{"formula": "K14Al14Si14O56(H2O)28 (powder, zeolite H, hexagonal, hydrated, cell dimensions uncertain)", "source": "experimental", "unit cell": "a = 13.4 Å, c = 13.2 Å"}
{"formula": "Bi2Rb (Fd-3m, C15 Cu2Mg type)", "source": "experimental", "unit cell": "a = 9.601 Å"}
{"formula": "(NH4)2Mn(SO4)2(H2O)6 (Tutton salt, monoclinic)", "source": "experimental", "unit cell": "c = 6.256 Å"}
{"formula": "Na2Mg(SO4)2(H2O)4 (bloedite)", "source": "experimental", "unit cell": "a = 11.06 Å, b = 8.17 Å, c = 5.5 Å"}
{"formula": "YAlO3 (orthorhombic perovskite)", "source": "experimental", "unit cell": "a = 5.329 Å, b = 7.37 Å, c = 5.179 Å"}
{"formula": "CaSrFe1.33Mn0.67O5.5 (Pm-3m, cubic, oxygen content approximate)", "source": "experimental", "unit cell": "a = 3.822 Å"}
{"formula": "AgPb16As18Sb27S84 (montpelvouxite, triclinic)", "source": "experimental", "unit cell": "a = 8.556 Å, b = 21.868 Å, c = 22.107 Å"}
{"formula": "SnS (powder, β, TlI type, 905 K)", "source": "experimental", "unit cell": "a = 4.148 Å, b = 11.48 Å, c = 4.177 Å"}
{"formula": "SnS (undoped)", "source": "experimental", "unit cell": "a = 11.18 Å, b = 3.982 Å, c = 4.329 Å"}
{"formula": "MnSO4(H2O)4 (monoclinic)", "source": "experimental", "unit cell": "a = 5.97 Å"}
{"formula": "VN (fcc metal lattice, 298 K)", "source": "experimental", "unit cell": "a = 4.136 Å"}
{"formula": "Ce (cF4, 298 K)", "source": "experimental", "unit cell": "a = 5.161 Å"}
{"formula": "MnF2 (orthorhombic high-pressure phase (II))", "source": "experimental", "unit cell": "b = 5.8 Å, c = 5.359 Å"}
{"formula": "Ca2B6O11(H2O)5 (colemanite)", "source": "experimental", "unit cell": "a = 8.72 Å, b = 11.29 Å, c = 6.06 Å"}
{"formula": "Pr2CuO4 (tetragonal)", "source": "experimental", "unit cell": "a = 3.95 Å, c = 12.17 Å"}
{"formula": "La0.5Ca0.5Mn0.95Cu0.05O3 (powder, orthorhombic perovskite, nominal composition, 298 K)", "source": "experimental", "unit cell": "a = 5.424 Å, b = 7.688 Å, c = 5.411 Å"}
{"formula": "F2 (α, below 45.6 K)", "source": "experimental", "unit cell": "a = 5.5 Å, b = 3.28 Å, c = 7.28 Å"}
{"formula": "Cu2FeSiS4 (orthorhombic)", "source": "experimental", "unit cell": "a = 7.404 Å"}
{"formula": "UHg2 (hexagonal)", "source": "experimental", "unit cell": "a = 4.976 Å, c = 3.218 Å"}
{"formula": "Ba4Ca0.9Mn3.1O11.3 (P-6m2, 16H)", "source": "experimental", "unit cell": "a = 5.801 Å, c = 38.954 Å"}
{"formula": "Al8Cu4Y (I4/mmm, Mn12Th type)", "source": "experimental", "unit cell": "a = 8.748 Å, c = 5.146 Å"}
{"formula": "NaNdCa3(PO4)3F (P-3, carlgieseckeite-(Nd), belovite type)", "source": "experimental", "unit cell": "a = 9.455 Å, c = 6.982 Å"}
{"formula": "FeCr (sigma)", "source": "experimental", "unit cell": "a = 8.79 Å, c = 4.559 Å"}
{"formula": "Cs2WBr6 (cubic)", "source": "experimental", "unit cell": "a = 10.7 Å"}
{"formula": "Mn2Au (I4/mmm, MoSi2 type)", "source": "experimental", "unit cell": "a = 3.34 Å, c = 8.58 Å"}
{"formula": "CaMg4(AsO3)2F4 (nanlingite)", "source": "experimental", "unit cell": "a = 10.24 Å, c = 25.76 Å"}
{"formula": "MgZn2 (P63/mmc, C14)", "source": "experimental", "unit cell": "a = 5.17 Å, c = 8.51 Å"}
{"formula": "ZrS1.2Se0.8 (hexagonal)", "source": "experimental", "unit cell": "a = 3.702 Å, c = 5.971 Å"}
{"formula": "NaN3 (R-3m, β)", "source": "experimental", "unit cell": "a = 3.646 Å, c = 15.223 Å"}
{"formula": "KB5O8(H2O)4 (santite)", "source": "experimental", "unit cell": "a = 11.1 Å, b = 11.18 Å, c = 9.08 Å"}
{"formula": "NaNb6O15F (orthorhombic)", "source": "experimental", "unit cell": "a = 3.949 Å, b = 10.192 Å, c = 14.721 Å"}
{"formula": "Ag6.504Hg0.912GeSe6 (β, cubic)", "source": "experimental", "unit cell": "a = 10.903 Å"}